Laboratory data

composition, source, unit cell
"MgIn2O4 (Fd-3m, spinel)", measured, a = 8.81 Å
"LaN (Fm-3m, NaCl type)", measured, a = 5.3 Å
Cu2.075Mn0.925SnSe4 (tetragonal), measured, "a = 5.76 Å, c = 11.37 Å"
AgGaGe4Se10, measured, "a = 12.41 Å, b = 23.77 Å, c = 7.14 Å"